CdS (sphalerite) by measurement -> density 4.82 g/cm³
Na8Al6Si6O24(OH)2(H2O)2 (P63, hydroxycancrinite) by measurement -> density 2.32 g/cm³